Reported measurements

Pt (12 K) | measured | linear thermal expansion coefficient 0.128 10⁻⁶/K
Al2O3 (ceramic, nominal 99.9% Al2O3, typical value, 73 to 298 K) | measured | linear thermal expansion coefficient 3.4 10⁻⁶/K
AlN (substrate material) | measured | linear thermal expansion coefficient 4.1 10⁻⁶/K
La (averaged over directions, 500 K) | measured | linear thermal expansion coefficient 6.8 10⁻⁶/K
UO2 (mean coefficient, labelled room temperature) | measured | linear thermal expansion coefficient 10 10⁻⁶/K
Sm2O3 (300 to 1073 K) | measured | linear thermal expansion coefficient 10.8 10⁻⁶/K
Te (along c, 300 K) | measured | linear thermal expansion coefficient -2 10⁻⁶/K
AlN (commercial packaging insulator) | measured | linear thermal expansion coefficient 4.7 10⁻⁶/K
Cu0.972Sn0.028 (293 K) | measured | linear thermal expansion coefficient 17.07 10⁻⁶/K
RbI (Fm-3m, NaCl structure, 283 K) | measured | linear thermal expansion coefficient 39.2 10⁻⁶/K
Tl (313 K) | measured | linear thermal expansion coefficient 30.21 10⁻⁶/K
SiC (ceramic, pressureless sintered, at least 97 wt% SiC, density 3.1 g/cm3, 298 to 673 K) | measured | linear thermal expansion coefficient 3.5 10⁻⁶/K
CaCO3 (R-3c, calcite, along c) | measured | linear thermal expansion coefficient 24.91 10⁻⁶/K
LiCaAlF6 (P-31c, lightly Cr-doped, along a) | measured | linear thermal expansion coefficient 22 10⁻⁶/K
TiC (ceramic, hot-pressed or sintered, 298 to 1073 K) | measured | linear thermal expansion coefficient 7.38 10⁻⁶/K
Fe (delta (bcc), 99.9+% purity, 1661 to 1775 K) | measured | linear thermal expansion coefficient 23.6 10⁻⁶/K
YBa2Cu3O7 (along a, 298 to 873 K) | measured | linear thermal expansion coefficient 11 10⁻⁶/K
BeO (ceramic, dense ceramic, 298 to 572 K) | measured | linear thermal expansion coefficient 7.2 10⁻⁶/K
Cu2GeS3 (cubic, high-temperature allotrope, 300 K) | measured | linear thermal expansion coefficient 7.2 10⁻⁶/K
ZrMo2O8 (cubic γ, 250 to 502 K) | measured | linear thermal expansion coefficient -5 10⁻⁶/K
CaO (Fm-3m, NaCl type) | measured | linear thermal expansion coefficient 12.9 10⁻⁶/K
Fe (electrolytic iron, mean from 0 C, 273 to 873 K) | measured | linear thermal expansion coefficient 14.7 10⁻⁶/K
B4C (mean linear, 273 to 1273 K) | measured | linear thermal expansion coefficient 4.5 10⁻⁶/K
Pb (99.87 K) | measured | linear thermal expansion coefficient 25.36 10⁻⁶/K
Pb5(PO4)3Cl (β, monoclinic apatite, along b, 1123 to 1173 K) | measured | linear thermal expansion coefficient 24.8 10⁻⁶/K
Cr (wrought, 298 K) | measured | linear thermal expansion coefficient 6.2 10⁻⁶/K
C (Fd-3m, diamond, 328 to 351.1 K) | measured | linear thermal expansion coefficient 1.45 10⁻⁶/K
TiC (Fm-3m, NaCl type, 298 to 773 K) | measured | linear thermal expansion coefficient 6.82 10⁻⁶/K
NiTi (martensite) | measured | linear thermal expansion coefficient 6.6 10⁻⁶/K
BeO (ceramic, sintered, specific gravity 2.90, 73 to 298 K) | measured | linear thermal expansion coefficient 2.4 10⁻⁶/K
TaB2 (1300 to 2300 K) | measured | linear thermal expansion coefficient 8.4 10⁻⁶/K
BeAl2O4 (chrysoberyl, along principal axis 2 of 3) | measured | linear thermal expansion coefficient 6 10⁻⁶/K